Experimental results

Experiments find that CrSb2 (Pnnm, marcasite/loellingite type) has a Néel temperature of 274 K.